NaF (Fm-3m, NaCl structure, close to melting point) was studied experimentally, and its activation energy of ionic conduction equals 2.25 eV.

CuTeBr (for Cu) was studied experimentally, and its activation energy of ionic conduction equals 0.11 eV.

As measured, AgAl11O17 (β-alumina, for Ag) is found to have an activation energy of ionic conduction of 0.173 eV.

Li6BaLa2Ta2O12 (film, garnet, PLD film on MgO(100), for Li) was studied experimentally, and its activation energy of ionic conduction equals 0.42 eV.

SiO2 (quartz, along c) was studied experimentally, and its activation energy of ionic conduction equals 0.88 eV.

KAl2(AlSi3O10)(OH)2 (muscovite, extrinsic) was studied experimentally, and its activation energy of ionic conduction equals 0.75 eV.

Ce0.8Sm0.15Sr0.04Ba0.01O1.875 (ceramic, total conductivity in air, oxygen content nominal, for O, 623 to 873 K) was studied experimentally, and its activation energy of ionic conduction equals 0.81 eV.

Sr0.69La0.31F2.31 (for F) was studied experimentally, and its activation energy of ionic conduction equals 0.67 eV.

As measured, Y0.15Mo0.05Er0.05Bi0.75O1.575 (Fm-3m, ceramic, cubic fluorite, high-temperature range, for O, 873 to 1073 K) is found to have an activation energy of ionic conduction of 0.5707 eV.

Gd2Zr2O7 (Fd-3m, pyrochlore, for O) was studied experimentally, and its activation energy of ionic conduction equals 0.8 eV.

PbI2 (443 to 483 K) was studied experimentally, and its activation energy of ionic conduction equals 0.71 eV.

Th0.92Ca0.08O1.92 (ceramic, fluorite, total conductivity in air, below 1100 C, for O) was studied experimentally, and its activation energy of ionic conduction equals 1.21 eV.

Li9.42Si1.02P2.1S9.96O2.04 (for Li) was studied experimentally, and its activation energy of ionic conduction equals 0.23 eV.

As measured, (ZrO2)0.9(Sm2O3)0.1 (cubic fluorite, for O) is found to have an activation energy of ionic conduction of 0.95 eV.

As measured, La0.45Pr0.45Sr0.1Ga0.8Mg0.2O2.85 (ceramic, perovskite, total conductivity in air, partly electronic, for O) is found to have an activation energy of ionic conduction of 0.91 eV.

As measured, AgNO3 (polycrystal, 437 to 480 K) is found to have an activation energy of ionic conduction of 1.46 eV.

As measured, CaF2 is found to have an activation energy of ionic conduction of 1.3 eV.

Cu2HgI4 (polycrystal, α, for Cu, 345 to 410 K) was studied experimentally, and its activation energy of ionic conduction equals 0.11 eV.

As measured, (ZrO2)0.922(Sc2O3)0.078 (for O, 1123 to 1273 K) is found to have an activation energy of ionic conduction of 0.78 eV.

Li4PS4I (from Li hopping rates, not impedance, for Li) was studied experimentally, and its activation energy of ionic conduction equals 0.23 eV.

As measured, Gd2Ti1.5Zr0.5O7 (pyrochlore, dc conductivity, for O) is found to have an activation energy of ionic conduction of 0.7 eV.

HZr2(PO4)3 (for H) was studied experimentally, and its activation energy of ionic conduction equals 0.44 eV.

NaI (polycrystal, from fit of sigma, 443 to 623 K) was studied experimentally, and its activation energy of ionic conduction equals 0.6 eV.

As measured, La0.7Tb0.3NbO4 (I41/a, ceramic, tetragonal scheelite, total conductivity (grain plus grain boundary), wet air, above 500 C, from ln(sigma T), for H) is found to have an activation energy of ionic conduction of 0.69 eV.